Values from experiment

Task: give the experimental result for TaN (ε).
Answer: Vickers or Knoop hardness 10.89 GPa